Reported measurements

composition	superconducting temperature (lab-measured) [K]
LaMo6Se8	10.8